Measured properties

| compound | activation energy of diffusion [eV], experimental |
|---|---|
| Ti (Im-3m, β, dilute, for V, 1173 to 1813 K) | 1.4 |
| Si (for Ti, 1223 to 1473 K) | 1.8 |
| GaAs (under arsenic overpressure, rapid thermal processing, spin-on glass source, for Sn, 1123 to 1273 K) | 3.2 |
| GaAs (intrinsic, As-rich 1 atm; 4 eV group of bimodal data, fit includes Al-Ga interdiffusion, for Ga) | 4 |
| Si (for Pt, 723 to 1073 K) | 1.9 |
| TiCuH0.94 (crystalline hydride, for H) | 0.79 |
| Mg2SiO4 (olivine, O2 site, for O, 1548 to 1901 K) | 3.86 |
| Co (Fm-3m, polycrystal, fcc, for Co, 1323 to 1523 K) | 2.89 |